By experiment, one obtains for LiB3O5 (Pna21, orthorhombic) a density of 2.475 g/cm³.
Measurements on Fe (α, 298 K) yield a density of 7.92 g/cm³.
By experiment, one obtains for Co2P a density of 7.55 g/cm³.
By experiment, one obtains for AgErSe2 (Fm-3m, cubic, NaCl type, solid solution of this composition) a density of 7.59 g/cm³.
By experiment, one obtains for BeAl2O4 (Pnma, chrysoberyl, alexandrite variety, Cr-bearing) a density of 3.71 g/cm³.
By experiment, one obtains for Cs2HgSn3S8 (orthorhombic, from X-ray cell) a density of 4.231 g/cm³.
By experiment, one obtains for VC (Fm-3m, NaCl type) a density of 5.8 g/cm³.
Measurements on CaWO4 (I41/a, scheelite, specific gravity of gem mineral) yield a density of 6.12 g/cm³.
Measurements on Pb4As6S13 (baumhauerite, printed as specific gravity) yield a density of 5.33 g/cm³.
By experiment, one obtains for Po a density of 9.14 g/cm³.
By experiment, one obtains for Sm (rhombohedral, 293 K) a density of 7.5 g/cm³.
By experiment, one obtains for Sr(NO3)2 (cubic, 298 K) a density of 2.99 g/cm³.